Reported measurements

C8SbF5 (stage 1, in the basal plane, 300 K) | measured | resistivity 2.86 μΩ cm